composition, source, unit cell
Na4TiO4 (triclinic cell), lab-measured, "a = 8.783 Å, b = 5.785 Å, c = 6.476 Å"
Sr9Ga(PO4)7 (monoclinic), lab-measured, "a = 18.237 Å, b = 10.581 Å, c = 8.978 Å"
"Pd0.35Ni0.65Si (film, orthorhombic, formed by annealing at 750-800 C)", lab-measured, "a = 5.79 Å, b = 5.34 Å"
"LaGaO3 (R-3c, powder, rhombohedral, 1073 K)", lab-measured, a = 5.59 Å
Tl2VF5(H2O) (J1_1 type), lab-measured, a = 8.47 Å
"Mn0.61V0.26S (Fm-3m, NaCl type, solubility limit at 1150 C)", lab-measured, a = 5.18 Å
YRuB2 (orthorhombic LuRuB2 type), lab-measured, "a = 5.918 Å, b = 5.297 Å, c = 6.377 Å"
"(NH4)3Dy(SO3)3(H2O) (powder, β, superstructure cell, b quadrupled)", lab-measured, "a = 8.863 Å, b = 15.919 Å, c = 9.467 Å"
"MnAl (τ, tetragonal cell, c/a = 1.28)", lab-measured, a = 2.77 Å
"CrFeCoNi (polycrystal, fcc)", lab-measured, a = 3.59 Å
Fe11Cr3C6 (orthorhombic), lab-measured, "a = 4.498 Å, b = 6.898 Å, c = 11.981 Å"
Na(ClO3)0.10(BrO3)0.90 (303 K), lab-measured, a = 6.701 Å
"NpNi2Ge2 (I4/mmm, ThCr2Si2 type)", lab-measured, c = 9.556 Å
Ti6S (hexagonal), lab-measured, "a = 2.967 Å, c = 14.5 Å"
"SrCd (Pm-3m, B2)", lab-measured, a = 4.003 Å
"Au4Hg (hexagonal, synthetic)", lab-measured, "a = 8.736 Å, c = 9.577 Å"
"ScAs (Fm-3m, NaCl type)", lab-measured, a = 5.487 Å
Al5Co2 (hP28), lab-measured, a = 7.68 Å
"CsAlSiO4 (ABW framework type zeolite, orthorhombic)", lab-measured, "a = 9.414 Å, b = 5.435 Å, c = 8.875 Å"
"Co2Al5 (P63/mmc, D8_11 type)", lab-measured, "a = 7.68 Å, c = 7.61 Å"
"MgSiO3 (high clinoenstatite (triclinic), 298 K)", lab-measured, "a = 10 Å, b = 8.934 Å"
BN (cubic), lab-measured, a = 3.62 Å
"La(OH)3 (P63/m, hexagonal)", lab-measured, "a = 6.523 Å, c = 3.855 Å"
"K2Mg5Fe3Al(SO4)12(H2O)18 (Fd-3c, magnesiovoltaite, natural, minor Mn, Zn and Na)", lab-measured, a = 27.161 Å
"FeRh (prepared by melting, 288 K)", lab-measured, a = 2.987 Å
CsNiCl3 (hexagonal), lab-measured, "a = 7.18 Å, c = 5.93 Å"
"Tb3Ni7B2 (P63/mmc, 298 K)", lab-measured, c = 14.335 Å
"V2O3 (R-3c, karelianite)", lab-measured, "a = 4.954 Å, c = 14.008 Å"
Cu2CdGeS4 (orthorhombic), lab-measured, c = 6.308 Å
Cu2.5Ag9Pb41Sb36.5As7S112 (sardashtite), lab-measured, "a = 8.204 Å, b = 27.1 Å, c = 22.788 Å"
Cs3Cr2Br9 (P63/mmc), lab-measured, "a = 7.51 Å, c = 18.68 Å"
"Cr0.468S0.532 (P63/mmc, NiAs type)", lab-measured, "a = 3.464 Å, c = 5.763 Å"